[experimental] TiC (face-centred cubic): unit cell = a = 4.32 Å
[experimental] WFeSi (P63/mmc, MgZn2 type): unit cell = a = 4.738 Å, c = 7.666 Å
[experimental] ZnO (film, spin-coated): unit cell = c = 5.211 Å
[experimental] HgTe (F-43m, zincblende, 300 K): unit cell = a = 6.453 Å
[experimental] CdYb4Se7 (monoclinic): unit cell = a = 13.36 Å, b = 4.02 Å, c = 11.97 Å
[experimental] Sb2(HPO3)3 (triclinic): unit cell = a = 9.182 Å, b = 8.353 Å, c = 7.22 Å
[experimental] La4O4Se3 (orthorhombic): unit cell = a = 8.552 Å, b = 13.122 Å, c = 4.101 Å
[experimental] (NH4)2SrFe(NO2)6 (J2_1 or related cubic structure): unit cell = a = 10.36 Å